formula	unit cell (experimental)
BaTe (cubic)	a = 7 Å
Br (Cl type, solid bromine, below melting point)	a = 6.68 Å, b = 4.49 Å, c = 8.74 Å
Mo2C (fcc modification)	a = 4.15 Å
SiO2 (middle-tridymite, orthorhombic)	b = 17.21 Å, c = 40.92 Å
V5O9 (triclinic, A-1 cell, 298 K)	a = 5.472 Å, b = 7.003 Å, c = 8.727 Å
Na (Im-3m, bcc)	a = 4.289 Å
BaAl2Se4 (P4/nnc)	a = 11.35 Å, c = 6.19 Å
K6InAs3 (triclinic)	a = 9.13 Å, b = 9.112 Å, c = 19.609 Å